PbS (donor, approximate, for S vacancy) | experimental | defect level below the conduction band 0.01 eV